Laboratory data

Q: What activation energy of diffusion has been measured for Cd (for Cd, in the basal plane, 420 to 600 K)?
A: 19.59 kcal/mol.

Task: give the experimental result for Ti (polycrystal, β, first of two Arrhenius terms, for Mn, 1173 to 1873 K).
Answer: activation energy of diffusion 33.7 kcal/mol

Task: give the experimental result for Ag (self-diffusion, average of experimental values, for Ag).
Answer: activation energy of diffusion 46 kcal/mol

Q: What activation energy of diffusion has been measured for Tl (hcp, for Ag, along c, 388 to 493 K)?
A: 11.2 kcal/mol.